Laboratory data

| composition | Young's modulus [GPa], lab-measured |
|---|---|
| Fe (polycrystal, average) | 205 |